{"formula": "Si (acceptor, substitutional Ag, for Ag)", "source": "lab-measured", "defect level below the conduction band [eV]": 0.54}
{"formula": "Si (n-type, P-doped Czochralski, after rapid thermal processing, for Co-B complex)", "source": "lab-measured", "defect level below the conduction band [eV]": 0.26}